Band gap
- LaPtSi: 0 eV
- PtZr: 0 eV
- CaPtSi₃: 0 eV
- Mo₃Pt: 0 eV